Reported measurements

According to lab measurements, KBr (mid-IR optics) has a refractive index of 1.52.

According to lab measurements, Sr(OH)2(H2O)8 (P4/mcc, at 589 nm, in the basal plane) has a refractive index of 1.4991.

In the laboratory, YAlO3 (at 1000 nm, orthorhombic, middle principal value, 293 K) shows a refractive index of 1.9251.

In the laboratory, HIO3 (α, visible) shows a refractive index of 1.9.